Values from experiment

## K (sublimation enthalpy, standard state)
Measured results
cohesive energy: 89.5 kJ/mol

## Ca (standard enthalpy of atomisation, 298 K)
Measured results
cohesive energy: 177 kJ/mol